The bandgap is 2.62 eV for Y₂InSbO₇ and 0 eV for YbAgCu₄.